Values from experiment

formula & method & diffusion prefactor D0 [cm²/s] \\
\hline
Fe (α, for Al, 1173 to 1373 K) & experiment & 5.2 \\
Ag0.97Sn0.03 (for Ag, 893 to 1073 K) & experiment & 0.085 \\
Ni (for Ni) & experiment & 1.5 \\
Co0.49Ni0.51 (polycrystal, paramagnetic region, for Ni, 1173 to 1463 K) & experiment & 0.21 \\
NbC (carbide layer grown on Nb-1Zr alloy, for C, 1478 to 2089 K) & experiment & 0.102 \\
Ge (intrinsic diffusion, low P concentration, for P, 873 to 1193 K) & experiment & 9.1 \\
InP (for P, 1176 to 1283 K) & experiment & 7e+10 \\
GaAs (fast diffusion component, for Ag) & experiment & 0.0004 \\